compound & method & thermal conductivity [W/(m K)] \\
\hline
Mo (1273 K) & experiment & 103 \\
Mg (P63/mmc, hcp) & experiment & 154 \\
Cu (electrolytic copper, 373 K) & experiment & 393 \\
SrTiO3 (cubic perovskite, La- or Nb-doped, n-type, 298 K) & experiment & 12 \\
NaCl (Fm-3m, polycrystal, halite, mineral aggregate, average over orientations, 298 K) & experiment & 6.1 \\
GaP (F-43m, 250 K) & experiment & 120 \\
Pb (commercial purity) & experiment & 35 \\
AlN (ceramic, 3% porosity, 0.8% oxygen, 1600 K) & experiment & 17 \\